Values from experiment

composition & method & Curie temperature [K] \\
\hline
MgFe2O4 (Fd-3m, polycrystal, spinel) & experiment & 710 \\
CoS1.8Se0.2 (approximate) & experiment & 42 \\
Ni0.3Zn0.7Fe2O4 (polycrystal) & experiment & 381 \\
Fe4N (Pm-3m, E2_1 cubic) & experiment & 769 \\
MnB (orthorhombic) & experiment & 566 \\
TbGa (Cmcm) & experiment & 158 \\
DyRh4B4 & experiment & 10.7 \\
GdFe0.8Ni0.2O2.8F0.2 & experiment & 645 \\